{"formula": "W (polycrystal, for C, 1473 to 1873 K)", "source": "experimental", "activation energy of diffusion [kcal/mol]": 54}